Reported measurements

V2O3.04 (polycrystal, 57Fe-doped sample, for Fe, 4.2 K) | measured | hyperfine field 273 kOe
FeOOH (β, extrapolated to 0 K; non-stoichiometric, contains halide and water, for Fe, 0 K) | measured | hyperfine field 475 kOe
Fe3Ge (P63/mmc, hexagonal D0_19 (ε), for Fe, 77 K) | measured | hyperfine field 268 kOe
FeCl2(H2O)4 (for Fe, 0.15 K) | measured | hyperfine field 266 kOe
Fe2F5(H2O)7 (Fe3+ first of two fitted sites, for Fe, 1.3 K) | measured | hyperfine field 561 kOe
MnP (for P, 0 K) | measured | hyperfine field 44 kOe
Fe5PB2 (component with 23% relative intensity, for Fe) | measured | hyperfine field 203 kOe
Fe (V impurity in Fe matrix, for V, 273 K) | measured | hyperfine field 84.6 kOe
Ca1.2Y1.8Sn1.2Fe3.8O12 (garnet, octahedral a site, for Sn, 77 K) | measured | hyperfine field 26 kOe
Fe3(PO4)2(OH)3(H2O)5 (ferristrunzite, Fe3+ at Fe(2) or Fe(1) site, component S2, most probable field, for Fe, 4.2 K) | measured | hyperfine field 481 kOe
Fe0.659Al0.341 (Pm-3m, powder, B2, average over distribution, in 16.2 kOe applied field, for Fe, 80 K) | measured | hyperfine field 64 kOe
FePd3 (ordered face-centred cubic superlattice, ordered sample, for Fe, 4.2 K) | measured | hyperfine field 334 kOe
ZnFeF5(H2O)2 (Fe3+ site, for Fe, 1.5 K) | measured | hyperfine field 463 kOe
Ni3(Fe(CN)6)2(H2O)3 (for Fe, 4.2 K) | measured | hyperfine field 269 kOe
Gd (P63/mmc, hcp, for Gd, 4.2 K) | measured | hyperfine field 373 kOe
Pr2Fe17 (18f6 site, for Fe, 85 K) | measured | hyperfine field 264 kOe
PdEu3 (for Eu, 4.2 K) | measured | hyperfine field 244 kOe
HoIr2 (for Ir, 4.2 K) | measured | hyperfine field 40 kOe
Ni (Fm-3m, fcc, for Ni) | measured | hyperfine field 76 kOe
Fe0.07Co0.93 (for Co) | measured | hyperfine field 236 kOe
MnSb (for Sb, 0 K) | measured | hyperfine field 382 kOe
Pd3Fe (mean field, lowest degree of atomic order studied, for Fe) | measured | hyperfine field 272 kOe
GdBa2Cu3O7 (Gd site, for Gd) | measured | hyperfine field 302 kOe
Fe2.2C (ε' (hexagonal), single sextet, exact stoichiometry uncertain, for Fe) | measured | hyperfine field 173 kOe
NdCl3(H2O)6 (145Nd, low temperature, slow paramagnetic relaxation, for Nd) | measured | hyperfine field 1570 kOe
Co (dilute implanted F impurity, 18% of atoms, for F) | measured | hyperfine field 31.4 kOe
Au4V (for Au) | measured | hyperfine field 185 kOe
FeCl3 (for Fe) | measured | hyperfine field 487 kOe
MnAs (for As, 77 K) | measured | hyperfine field 283.2 kOe
Fe3O4 (Fd-3m, magnetite, A site Fe3+, for Fe, 298 K) | measured | hyperfine field 490 kOe
Ni2MnSb (Fm-3m, L2_1, approximate rounded value, low temperature, for Sb) | measured | hyperfine field 300 kOe
Fe2O3 (maghemite (γ), site with 0.41 mm/s isomer shift, for Fe, 298 K) | measured | hyperfine field 499 kOe